compound	bond length (measured) [Å]
CuTe (Pmmn, vulcanite, for Cu-Cu)	2.63
PaOBr3 (C2, shortest of three Pa-O distances, for Pa-O)	2.06
Cs2Mo6Te6 (P63/m, Tl2Mo6Se6 type, within Mo3 triangle, for Mo-Mo)	2.661
Yb2SiO5 (RE Oxy B type, mean over 7-coordinated Yb site, for Yb-O)	2.33
(NH4)2BeF4 (Pnma, paraelectric, β-K2SO4 type, corrected for libration, for Be-F)	1.548
IrP3 (Im-3, skutterudite, longer side of pnicogen rectangle, for P-P)	2.34
Al2O3 (R-3c, corundum, average, for Al-O)	1.91
UO2(NO3)2(H2O)2 (short bond in uranyl group, for U-O)	1.76